Reported measurements

- SiO2 (quartz, optical frequencies): refractive index (lab-measured) 1.544
- BaSe (Fm-3m, at 589 nm, B1): refractive index (lab-measured) 2.268
- ZnS (ceramic, at 2500 nm, hot-pressed powder (Irtran-2)): refractive index (lab-measured) 2.3
- Ca2Al2.19Fe0.81Si3O12(OH) (at 589 nm, epidote, least principal value): refractive index (lab-measured) 1.7336
- Al2O3 (R-3c, at 265.2 nm, sapphire, in the basal plane, 297 K): refractive index (lab-measured) 1.8336
- Ca2.36Na0.82K0.33Al5.58Si12.35O36(H2O)16.14 (levyne, along c): refractive index (lab-measured) 1.487
- K2Ni2(SO4)3 (at 450-650 nm): refractive index (lab-measured) 1.7
- Ca0.95Na0.05Al1.95Si2.05O8 (at 589 nm, anorthite, triclinic, middle principal value): refractive index (lab-measured) 1.58
- SiO (amorphous, at 1060 nm, 298 K): refractive index (lab-measured) 1.9
- CoSO4(H2O)7 (at 589 nm, biebeorite): refractive index (lab-measured) 1.483
- CuAs2O4 (at 589 nm, trippkeite, natural mineral, in the basal plane): refractive index (lab-measured) 1.9
- AgGaSe2 (in the basal plane): refractive index (lab-measured) 2.62